Laboratory data

- Mg3(PO4)2: melting point (measured) 1630 K
- LiIO3: melting point (measured) 705 K
- Cr2O3 (R-3c, corundum): melting point (measured) 2600 K
- InSb (F-43m, sphalerite, congruent, mean of several reports): melting point (measured) 802 K
- KBF4 (cubic): melting point (measured) 843 K
- SbCl3 (Pnma): melting point (measured) 346 K
- KMgCl3: melting point (measured) 753 K
- K2Si2O5: melting point (measured) 1309 K